Laboratory data

formula, source, unit cell
"CoSbS (pararammelsbergite type, 298 K)", experimental, a = 5.834 Å
"Zr0.914Ce0.086O2 (P42/nmc, tetragonal, fluorite-type non-primitive cell, 298 K)", experimental, "a = 5.116 Å, c = 5.214 Å"
"Eu3Ni13B2 (P6/mmm, 298 K)", experimental, "a = 4.981 Å, c = 10.884 Å"
Rb4Mo18Se20 (R-3), experimental, "a = 9.492 Å, c = 38.31 Å"
"Al2OSiO4 (kyanite, triclinic)", experimental, "a = 7.123 Å, b = 7.848 Å, c = 5.564 Å"
K (bcc), experimental, a = 5.33 Å
"PbTe (Fm-3m, film, rock-salt, laser epitaxy on BaF2)", experimental, a = 6.468 Å
"Al83.1Ni4.3Ti12.6 (Fm-3c, cubic, metastable, rapidly solidified alloy)", experimental, a = 24.21 Å
"DyAuSn (P63/mmc, powder, CaIn2 type)", experimental, "a = 4.63 Å, c = 7.36 Å"
YFeO3 (orthorhombic perovskite), experimental, "a = 5.282 Å, b = 5.596 Å, c = 7.605 Å"
"MnSn(OH)6 (Pn-3, powder)", experimental, a = 7.88 Å
"Fe (Im-3m, δ, bcc, high-temperature phase, above 1403 C)", experimental, a = 2.94 Å
CaTiSiO5 (titanite (sphene)), experimental, "a = 6.55 Å, b = 8.7 Å, c = 7.43 Å"
"YBa2(Cu0.983Fe0.017)3O7 (orthorhombic, nominal Fe content, 77 K)", experimental, "a = 3.84 Å, b = 3.87 Å, c = 11.65 Å"
Tl0.5Pb0.5Sr2CaCu2O7 (P4/mmm), experimental, "a = 3.791 Å, c = 12.06 Å"
Mn2SiS4 (orthorhombic), experimental, c = 5.942 Å